Reported measurements

YbB2 (P6/mmm, AlB2 type) by measurement -> unit cell a = 3.25 Å, c = 3.732 Å
Cd5(PO4)3Cl (apatite) by measurement -> unit cell a = 9.67 Å, c = 6.5 Å
HoOBr by measurement -> unit cell a = 3.832 Å, c = 8.241 Å
Li1.25Ga0.25Mn1.5O4 (spinel) by measurement -> unit cell a = 8.19 Å
TbFeAsO0.9F0.1 (P4/nmm, ZrCuSiAs type, F content approximate) by measurement -> unit cell a = 3.86 Å, c = 8.332 Å
NbC0.5 (hexagonal) by measurement -> unit cell a = 3.128 Å, c = 4.952 Å
Pb1.57((UO2)10O6(OH)11)(H2O)11 (vandendriesscheite) by measurement -> unit cell a = 14.117 Å, b = 41.478 Å, c = 14.535 Å
Al(OH)3 (doyleite) by measurement -> unit cell a = 5.002 Å, b = 5.175 Å, c = 4.982 Å
CdFeSnS4 (Fd-3m, spinel) by measurement -> unit cell a = 10.61 Å
Mn0.95Ge0.05Te (P63/mmc, NiAs type, 298 K) by measurement -> unit cell a = 4.153 Å, c = 6.735 Å
ZnIn2S4 (polytype V) by measurement -> unit cell a = 3.85 Å, c = 61.7 Å
Ru (hexagonal, 291 K) by measurement -> unit cell a = 2.699 Å, c = 4.273 Å
NiTe2 (P-3m1, CdI2 type (C6)) by measurement -> unit cell a = 3.86 Å, c = 5.3 Å
Hg5In2Te8 (cubic, sphalerite type, sphalerite subcell) by measurement -> unit cell a = 6.33 Å
TlSr1.25La0.75CuO5 (P4/mmm, powder, 1021 type, oxygen content 5+delta) by measurement -> unit cell a = 3.768 Å, c = 8.9 Å
Sm (P63/mmc, β, hcp, above 734 C) by measurement -> unit cell a = 3.663 Å, c = 5.845 Å